Values from experiment

formula, source, unit cell
K2SnCl6 (cubic), measured, a = 10 Å
CuBiSe2 (LiFeO2 type), measured, a = 5.69 Å
"(ZrO2)0.97(Y2O3)0.03 (powder, tetragonal, pseudo-cubic fluorite-type cell, nitrogen-free powder before sintering)", measured, "a = 5.102 Å, c = 5.178 Å"
Cu2CdSiS4 (orthorhombic), measured, a = 7.614 Å
"Mg6Si4O10(OH)8 (lizardite 6T1, orthohexagonal cell, six layers)", measured, "a = 5.32 Å, b = 9.22 Å, c = 43.59 Å"
CrS (monoclinic CrS type (mC8)), measured, "a = 3.826 Å, b = 5.913 Å, c = 6.089 Å"
"EuCoGe3 (I4mm, BaNiSn3 type)", measured, "a = 4.345 Å, c = 9.953 Å"
"PH3 (cubic, molecular centres on fcc lattice)", measured, a = 6.31 Å
Sm0.9Pr0.1Fe1.6Mn0.4, measured, a = 7.456 Å
KGaSb2 (orthorhombic), measured, "a = 7.65 Å, b = 18.048 Å, c = 29.64 Å"
"Gd2Ge2O7 (L1 type, triclinic)", measured, "a = 18.5 Å, b = 6.8 Å, c = 6.858 Å"
"Fe56Al24Ni20 (powder, bcc, mechanically alloyed 72 h, nanocrystalline, nominal composition, about 5% fcc second phase, 298 K)", measured, a = 2.877 Å
ZnWO4 (wolframite type), measured, "a = 4.72 Å, b = 5.7 Å, c = 4.95 Å"
"MnYb2Se4 (Fd-3m, spinel)", measured, a = 11.42 Å
"Na3Ca(Al3Si3O12)S (P-43n, lazurite)", measured, a = 9.105 Å
"RbCaF3 (perovskite, cubic or pseudocubic cell)", measured, a = 4.452 Å